Reported measurements

Experiment gives H2O (ice) a density of 0.911 g/cm³. Experiments find that TlHgAs3S6 (P21/c, simonite, calculated from cell) has a density of 5.036 g/cm³. Experiments find that GaAs (293 K) has a density of 5.31 g/cm³. Experiments find that MgAl2O4 (Fd-3m, spinel, synthetic, about 1.2 wt% chromium oxide) has a density of 3.548 g/cm³. Experiment gives TaSi2 (hexagonal, theoretical density) a density of 9.14 g/cm³. Experiment gives Ca2Fe5Si8O22(OH)2 (iron tremolite, monoclinic) a density of 3.4 g/cm³. Experiments find that CoSO4 (given as specific gravity) has a density of 3.71 g/cm³. Experiments find that Mo2C (β, hexagonal) has a density of 9.18 g/cm³. Experiment gives Li (Im-3m, bcc, 293 K) a density of 0.531 g/cm³. Experiments find that As2S3 (orpiment) has a density of 3.53 g/cm³. Experiment gives Ti (α, iodide titanium, mean of several determinations, 298 K) a density of 4.507 g/cm³. Experiment gives Si (Fd-3m, diamond, 298 K) a density of 2.325 g/cm³. Experiments find that Pb4Sb6S13 (robinsonite, triclinic) has a density of 5.74 g/cm³. Experiment gives Hg2(NO3)2(H2O)2 (P21/c) a density of 4.78 g/cm³. Experiment gives RhB1.1 (approximate composition) a density of 9.514 g/cm³. Experiments find that K2PdO3 (orthorhombic, X-ray density) has a density of 3.6 g/cm³. Experiments find that Ca3Fe2(SiO4)3 (andradite garnet) has a density of 3.85 g/cm³. Experiments find that CaTe (Fm-3m, B1) has a density of 4.33 g/cm³. Experiment gives Ti0.7163Cr0.2837 (β (bcc)) a density of 5.027 g/cm³. Experiment gives FeCr2S4 (daubréelite) a density of 3.83 g/cm³. Experiment gives CsAl(SO4)2(H2O)12 (cubic, 298 K) a density of 1.97 g/cm³. Experiments find that ThS (Fm-3m, NaCl type, X-ray density) has a density of 9.56 g/cm³. Experiment gives K2Na6Al8Si9O34 (nepheline) a density of 2.5 g/cm³. Experiment gives ZrW2O8 (P213, cubic, ordered, 0.3 K) a density of 5.0345 g/cm³.